Laboratory data

## Fe (approximate value, 298 K)
Experimental results
linear thermal expansion coefficient: 12 10⁻⁶/K

## Bi (hexagonal, 273 to 373 K)
Experimental results
linear thermal expansion coefficient: 13.4 10⁻⁶/K

## Al4.48Si1.52O9.76 (mullite, along a, 573 to 1173 K)
Experimental results
linear thermal expansion coefficient: 3.9 10⁻⁶/K

## Cu0.792Ni0.208 (19.5 wt% Ni, 91 to 273 K)
Experimental results
linear thermal expansion coefficient: 13 10⁻⁶/K

## Ho (along c, 300 K)
Experimental results
linear thermal expansion coefficient: 13 10⁻⁶/K

## MgF2 (sellaite, along c, 298 K)
Experimental results
linear thermal expansion coefficient: 13.54 10⁻⁶/K

## UO2 (Fm-3m, fluorite, 298 to 1273 K)
Experimental results
linear thermal expansion coefficient: 11.19 10⁻⁶/K

## ZrO2 (ceramic, technical ceramic)
Experimental results
linear thermal expansion coefficient: 10 10⁻⁶/K

## Bi4(SiO4)3 (ceramic, glass-free tape sintered at 900 C)
Experimental results
linear thermal expansion coefficient: 7.09 10⁻⁶/K

## TiO2 (I41/amd, anatase, leading term of polynomial fit to data, along c, 273 K)
Experimental results
linear thermal expansion coefficient: 7.38 10⁻⁶/K

## Th (Fm-3m, α, fcc, 80 K)
Experimental results
linear thermal expansion coefficient: 10.9 10⁻⁶/K

## Cu (polycrystal, fire-refined tough pitch copper, 99.88% Cu, 293 to 473 K)
Experimental results
linear thermal expansion coefficient: 17.4 10⁻⁶/K